compound & method & activation energy of diffusion [kcal/mol] \\
\hline
Ti (polycrystal, β, low-energy term of two-exponential fit, for Mn, 1203 to 1923 K) & experiment & 34 \\
K (polycrystal, for K, 273 to 333 K) & experiment & 9.8 \\
Ag (for Fe) & experiment & 49 \\
Zr (Im-3m, polycrystal, β, second of two Arrhenius terms listed, for Ce, 1153 to 1873 K) & experiment & 74 \\
Ti0.7Mo0.3 (polycrystal, for U, 1173 to 1673 K) & experiment & 75 \\
CaMgSi2O6 (diopside, anhydrous, for O) & experiment & 96 \\
Zn (for Ag, along c, 593 to 688 K) & experiment & 26 \\
Fe (Im-3m, polycrystal, δ, for Co, 1669 to 1773 K) & experiment & 61 \\
Ta (bcc, approximate value, for C) & experiment & 38 \\
Zn (for Ni, in the basal plane, 563 to 664 K) & experiment & 29 \\
Dy2O3 (chemical diffusion, oxidation of substoichiometric oxide in air, for O) & experiment & 26 \\
Se (for S, in the basal plane, 333 to 363 K) & experiment & 26 \\
Ag (for Zn) & experiment & 42 \\
Fe (fcc, for Fe) & experiment & 68 \\
Zr (polycrystal, β, for Mo, 1173 to 1908 K) & experiment & 35 \\
Fe0.999987Bi0.000013 (for Fe, 1023 to 1163 K) & experiment & 59 \\
Ag (infinite dilution, for Ru) & experiment & 66 \\
Fe (Fm-3m, γ, for Fe, 1429 to 1622 K) & experiment & 64 \\
Ti0.95U0.05 (γ, interdiffusion, for Ti, 1223 to 1348 K) & experiment & 30 \\
KBr (anion diffusion via vacancy pairs, for Br) & experiment & 60 \\
Co0.9974Si0.0026 (for Co, 1465 to 1570 K) & experiment & 62 \\
V (for Fe, 1688 to 2090 K) & experiment & 92 \\
TiO2 (P42/mnm, rutile, ion-implanted Xe, low dose, for Xe) & experiment & 78 \\
Pt (Fm-3m, fcc, for Pt, 1598 to 1873 K) & experiment & 68 \\